Researchers measured Gd2(MoO4)3 (orthorhombic, point group mm2) and found that its elastic constant C23 is 27.2 GPa. Researchers measured Li2GeO3 (orthorhombic, 293 K) and found that its elastic constant C23 is 49 GPa. When S (α) is measured, the elastic constant C23 is 7.95 GPa. When Mg1.84Fe0.16SiO4 (olivine, 298 K) is measured, the elastic constant C23 is 72 GPa. When Ba2NaNb5O15 (orthorhombic mm2, constant electric field) is measured, the elastic constant C23 is 52 GPa. When Al2SiO4F2 (topaz) is measured, the elastic constant C23 is 88 GPa. When HIO3 (orthorhombic, 298 K) is measured, the elastic constant C23 is 5.48 GPa. When NaAlSi3O8 (low albite, x2 parallel to b, x1 perpendicular to b and c) is measured, the elastic constant C23 is 5.5 GPa. When Mg2SiO4 (wadsleyite, adiabatic, 298 K) is measured, the elastic constant C23 is 105 GPa. Researchers measured Fe2SiO4 (fayalite, 440 K) and found that its elastic constant C23 is 94.1 GPa. When (NH4)2BeF4 (230 K) is measured, the elastic constant C23 is 11.8 GPa. When U (orthorhombic, 298 K) is measured, the elastic constant C23 is 108 GPa. When Al2SiO4F2 (topaz, 298 K) is measured, the elastic constant C23 is 88 GPa. Researchers measured Na2Al2Si3O10(H2O)2 (natrolite) and found that its elastic constant C23 is 29.7 GPa.